Reported measurements

Experiment gives MnB2 a Curie-Weiss temperature of 148 K.